Experimental results

Q: What hyperfine field has been measured for Fe3O4 (magnetite, sextet with isomer shift 0.33 mm/s; natural magnetite in burnt shale, for Fe, 298 K)?
A: 490 kOe.

Q: What hyperfine field has been measured for Zn0.256Mn0.679Fe2.066O4 (Fd-3m, ceramic, spinel, octahedral B site, sextet B1; minor oxide additives, for Fe, 298 K)?
A: 396.2 kOe.

Q: What hyperfine field has been measured for Fe2PO5 (I41/amd, β, filled lipscombite structure, Fe(II) sextet, approximate, for Fe, 4.2 K)?
A: 400 kOe.

Task: give the experimental result for Fe7S8 (monoclinic pyrrhotite, six-peak spectrum 1, for Fe, 77 K).
Answer: hyperfine field 345 kOe

Task: give the experimental result for Fe3O4 (Fd-3m, inverse spinel, tetrahedral A site, Fe3+, for Fe, 300 K).
Answer: hyperfine field 495 kOe

Task: give the experimental result for UAs (Fm-3m, NaCl type, As site, magnetically ordered, using U field from moment scaling, for As, 0.1 to 1 K).
Answer: hyperfine field 68 kOe

Q: What hyperfine field has been measured for GdFe2 (for Gd)?
A: 450 kOe.

Task: give the experimental result for La0.5Sr0.5FeO3 (perovskite, mixed-valence site, isomer shift 0.10 mm/s, for Fe, 4.2 K).
Answer: hyperfine field 298 kOe

Q: What hyperfine field has been measured for Fe2O3 (hematite, natural impurity phase in unmilled quartz, for Fe)?
A: 515.7 kOe.

Task: give the experimental result for La0.3Sr0.7FeO3 (perovskite, Fe5+ site, for Fe, 4.2 K).
Answer: hyperfine field 269 kOe

Task: give the experimental result for Fe3B7O13Br (trigonal boracite, site A, for Fe, 17.5 K).
Answer: hyperfine field 69 kOe

Task: give the experimental result for MnBi (for Mn, 196 K).
Answer: hyperfine field 213.3 kOe

Q: What hyperfine field has been measured for Cd0.5Ni0.5Fe2O4 (Fd-3m, ceramic, spinel, octahedral B site, for Fe, 79 K)?
A: 501 kOe.

Task: give the experimental result for Co0.5Zn0.5Fe2O4 (Fd-3m, spinel, octahedral B site, for Fe, 298 K).
Answer: hyperfine field 456.33 kOe

Q: What hyperfine field has been measured for Eu2PdSi3 (AlB2-type hexagonal, R1 (2b) site, saturation, for Eu)?
A: 414 kOe.

Task: give the experimental result for CaTi0.50Fe0.50O2.75 (octahedral site, for Fe, 4.2 K).
Answer: hyperfine field 490 kOe

Q: What hyperfine field has been measured for FeOOH (feroxyhite (δ'), for Fe, 77 K)?
A: 530 kOe.

Q: What hyperfine field has been measured for CuCr2Te4 (Fd-3m, spinel, for Cu, 77 K)?
A: 38 kOe.

Q: What hyperfine field has been measured for SmCl3(H2O)6 (paramagnetic hyperfine splitting, slow relaxation, for Sm, 4.2 K)?
A: 3450 kOe.

Q: What hyperfine field has been measured for Pr2Fe17N2.6 (6c site, for Fe, 85 K)?
A: 359 kOe.

Q: What hyperfine field has been measured for Fe8O8(OH)6(SO4) (schwertmannite, for Fe, 4 K)?
A: 456 kOe.